Reported measurements

Task: give the experimental result for NaHCa2Al4(CO3)4(OH)10 (P4/nmm, tunisite).
Answer: density 2.5 g/cm³

Q: What density has been measured for CaSiO3 (wollastonite, 298 K)?
A: 2.9 g/cm³.

Q: What density has been measured for MgTh(NO3)6(H2O)8 (P21/c)?
A: 2.4 g/cm³.

Q: What density has been measured for Mg2(UO2)(CO3)3(H2O)18 (P21/c, bayleyite, from X-ray cell)?
A: 2.1 g/cm³.

Q: What density has been measured for Au0.625Ag0.254Cd0.121?
A: 16 g/cm³.

Q: What density has been measured for K2FeCl4(H2O)2 (douglasite, synthetic)?
A: 2.2 g/cm³.

Q: What density has been measured for Mo3Si (Pm-3n, A15)?
A: 8.7 g/cm³.

Q: What density has been measured for Ge22As20Se58 (amorphous)?
A: 4.4 g/cm³.

Q: What density has been measured for NiTe2 (P-3m1, hexagonal, 300 K)?
A: 7.6 g/cm³.

Task: give the experimental result for Hg2GeSe4 (low-temperature tetragonal, calculated from lattice parameters, 150 K).
Answer: density 7.2 g/cm³

Q: What density has been measured for MnO2 (P42/mnm, pyrolusite)?
A: 5.2 g/cm³.

Q: What density has been measured for Pb2Fe2Si2O9 (C2221, melanotekite, calculated from X-ray cell)?
A: 6.2 g/cm³.

Task: give the experimental result for Ga2S3 (P63mc, β, wurtzite type, calculated from crystal structure).
Answer: density 3.7 g/cm³

Task: give the experimental result for CaCO3 (Pnma, aragonite, printed as specific gravity).
Answer: density 2.9 g/cm³

Q: What density has been measured for B (R-12 (rhombohedral))?
A: 2.5 g/cm³.

Task: give the experimental result for ZnS (wurtzite).
Answer: density 4 g/cm³

Task: give the experimental result for Fe4N.
Answer: density 7.2 g/cm³

Task: give the experimental result for (NH4)7Mn4(H2O)(B2P4O15(OH)2)2(H2PO4)(HPO4) (orthorhombic, calculated from X-ray cell).
Answer: density 2.3 g/cm³

Task: give the experimental result for Zn3Sb2.
Answer: density 6.3 g/cm³

Task: give the experimental result for InAsO4(H2O)2 (orthorhombic, calculated from X-ray cell).
Answer: density 3.9 g/cm³

Q: What density has been measured for NaAl3(PO4)2(OH)4(H2O)2 (wardite)?
A: 2.8 g/cm³.

Task: give the experimental result for CaFeSi2O6 (hedenbergite, monoclinic).
Answer: density 3.6 g/cm³

Q: What density has been measured for SiO2 (alpha-quartz)?
A: 2.7 g/cm³.

Task: give the experimental result for Pu (C2/m, β, 463 K).
Answer: density 18 g/cm³